Measured properties

Experiment gives (ZrO2)0.9032(Gd2O3)0.0968 a refractive index of 2.11. Experiments find that GaAs (at 400 nm, 300 K) has a refractive index of 4.149. Experiment gives Nd(NO3)3(H2O)4 (at 589 nm, greatest principal value) a refractive index of 1.555. Experiments find that BaTiO3 (at 546 nm, tetragonal, in the basal plane) has a refractive index of 2.44.